Experimental results

[measured] Eu4Au (amorphous, approximate; splat-cooled foil; ac susceptibility peaks at 87 K): Curie temperature = 120 K
[measured] Fe44Pd36P20: Curie temperature = 319 K
[measured] Nd(Co0.45Fe0.55)9Si2 (I41/amd, polycrystal, BaCd11-derived tetragonal): Curie temperature = 492 K
[measured] CrI3 (two-dimensional, atomically thin layer): Curie temperature = 45 K
[measured] CsFeF3 (6H): Curie temperature = 62 K
[measured] La2Co14B (powder): Curie temperature = 955 K
[measured] Mn5Ge3 (P63/mcm, D8_8): Curie temperature = 304 K
[measured] Nd2Co7B3 (P6/mmm): Curie temperature = 332 K
[measured] RbFeF3 (first-order transition from tetragonal antiferromagnetic to orthorhombic ferromagnetic phase): Curie temperature = 87 K
[measured] CuRhMnO4: Curie temperature = 35 K
[measured] Ca3Fe2WO9 (P21/c, perovskite, weak ferromagnet): Curie temperature = 340 K
[measured] Ni2Mn0.7Cu0.3Ga0.84Al0.16 (polycrystal, coincides with martensitic transition): Curie temperature = 293 K
[measured] SrFe12O19 (polycrystal, M-type): Curie temperature = 750 K
[measured] Sc2Fe14B (amorphous, as-quenched ribbon): Curie temperature = 328 K
[measured] Ce0.6Pr0.4Al2 (in a field of 19 kOe): Curie temperature = 17 K
[measured] Mn5Ge2.5Si0.5 (P63/mcm, Mn5Si3 type): Curie temperature = 299 K
[measured] Co1.6Ge0.6Fe0.8O4 (ceramic): Curie temperature = 407 K
[measured] La0.2Y0.8TiO3 (Pnma): Curie temperature = 14 K
[measured] Fe (film, (110) face, 2.0 monolayers thick on Ag(111)): Curie temperature = 466.4 K
[measured] TbNi0.21Al1.79: Curie temperature = 84 K
[measured] Nd3Fe24.5Cr4.5H5.0 (C2/m, powder): Curie temperature = 488 K
[measured] Tb (spiral to ferromagnet, approximate): Curie temperature = 221 K
[measured] In0.93Mn0.07As (p-type): Curie temperature = 40 K
[measured] Mg0.8Zn0.2Fe2O4 (ceramic, spinel, combustion-synthesised, sintered at 900 C): Curie temperature = 550 K